Experimental results

| composition | linear thermal expansion coefficient [10⁻⁶/K], measured |
|---|---|
| Pt (crucible material) | 9.6 |
| ZnSe (F-43m, zinc blende) | 7.4 |